Values from experiment

In the laboratory, ZnO (film, direct, F-doped, sample ZnO:F(0.7), Burstein-Moss shifted, transmittance) shows an optical gap of 3.4 eV.
According to lab measurements, SnS (amorphous, film, indirect, chemical bath deposited) has an optical gap of 1.1 eV.
According to lab measurements, Cs2Au2Br6 (I4/mmm, distorted perovskite, optical reflectivity) has an optical gap of 1.6 eV.
According to lab measurements, As (amorphous, bulk, vapour transported in hydrogen, 300 K) has an optical gap of 1.4 eV.
According to lab measurements, SrCu2O2 (tetragonal, direct, approximate) has an optical gap of 3.3 eV.
According to lab measurements, Si (indirect-transition model, boron-doped p-type wafer under oxide/metal nanoparticle layer, optical absorption) has an optical gap of 1.1 eV.
In the laboratory, AgBiO3 (diffuse reflectance) shows an optical gap of 0.8 eV.
In the laboratory, CuIn0.52Al0.48Se2 (film, absorber layer in photovoltaic device) shows an optical gap of 1.7 eV.